Si by measurement -> linear thermal expansion coefficient 3.4 10⁻⁶/K
Al (nominal value, 300 K) by measurement -> linear thermal expansion coefficient 24 10⁻⁶/K
In (tetragonal, along a, 298 K) by measurement -> linear thermal expansion coefficient 49 10⁻⁶/K
NaCl (Fm-3m, 300 K) by measurement -> linear thermal expansion coefficient 41 10⁻⁶/K
MgAl2O4 (Fd-3m, ceramic, spinel) by measurement -> linear thermal expansion coefficient 6.6 10⁻⁶/K
Mn (α, 500 K) by measurement -> linear thermal expansion coefficient 27 10⁻⁶/K
Sc2(MoO4)3 (orthorhombic Sc2(WO4)3 type, along c, 183 to 298 K) by measurement -> linear thermal expansion coefficient -8.8 10⁻⁶/K
SrWO4 (I41/a, scheelite, along c) by measurement -> linear thermal expansion coefficient 27 10⁻⁶/K
Ni (commercially pure, Nickel 200, 298 to 373 K) by measurement -> linear thermal expansion coefficient 13 10⁻⁶/K
Al2O3 (R-3c, α (corundum), in the basal plane, 273 to 800 K) by measurement -> linear thermal expansion coefficient 7.2 10⁻⁶/K
SiO2 (hexagonal, along c, 298 K) by measurement -> linear thermal expansion coefficient 8 10⁻⁶/K
BaGdFe2O6 (double perovskite, oxygen-deficient (O6-delta), wide-range average, may include chemical expansion, 353 to 1173 K) by measurement -> linear thermal expansion coefficient 19 10⁻⁶/K
HfO2 (monoclinic, along b, 301 to 1371 K) by measurement -> linear thermal expansion coefficient 2.1 10⁻⁶/K
BeO (ceramic, α, 99.5% pure, density 2.90 g/cm3, 298 to 1473 K) by measurement -> linear thermal expansion coefficient 9.4 10⁻⁶/K
SiO2 (amorphous, fused silica, mean) by measurement -> linear thermal expansion coefficient 0.55 10⁻⁶/K
HfMg(WO4)3 (orthorhombic, above 400 K, along a) by measurement -> linear thermal expansion coefficient -5.2 10⁻⁶/K
Mg2SiO4 (ceramic, sintered, bulk density 2.8 g/cm3, 298 to 573 K) by measurement -> linear thermal expansion coefficient 10 10⁻⁶/K
SiO2 (β2 tridymite, mean from 25 C, includes lower transitions, 298 to 1273 K) by measurement -> linear thermal expansion coefficient 10 10⁻⁶/K
Tl (P63/mmc, polycrystal, hcp, averaged from single-crystal data, 200 K) by measurement -> linear thermal expansion coefficient 28 10⁻⁶/K
Si (Fd-3m, diamond structure, 283 K) by measurement -> linear thermal expansion coefficient 2.4 10⁻⁶/K
Ba2MgWO6 (Fm-3m, cubic perovskite, 298 to 1473 K) by measurement -> linear thermal expansion coefficient 12 10⁻⁶/K
Pu (293 K) by measurement -> linear thermal expansion coefficient 50 10⁻⁶/K
BeO (ceramic) by measurement -> linear thermal expansion coefficient 8.6 10⁻⁶/K
Ni (1173 K) by measurement -> linear thermal expansion coefficient 16 10⁻⁶/K